Laboratory data

composition & method & melting point [°C] \\
\hline
Nd2Ge3Se9 (incongruent) & experiment & 700 \\
Pu3Rh4 (incongruent (peritectic)) & experiment & 1310 \\
Nd2(MoO4)3 & experiment & 1176 \\
CuI & experiment & 601 \\